[experimental] CaF2 (for F): vacancy migration energy = 0.35 eV
[experimental] KCl (for K): vacancy migration energy = 0.75 eV
[experimental] KBr (for K): vacancy migration energy = 0.667 eV
[experimental] CoO (approximate value, migration enthalpy, for Co): vacancy migration energy = 1.2 eV
[experimental] NaCl (for Na, 523 to 993 K): vacancy migration energy = 0.8 eV
[experimental] KSCN (high-temperature phase, for K): vacancy migration energy = 0.74 eV
[experimental] Zn (P63/mmc, hcp, deduced from annealing stage III after irradiation): vacancy migration energy = 0.46 eV
[experimental] C (diamond, for C): vacancy migration energy = 2.3 eV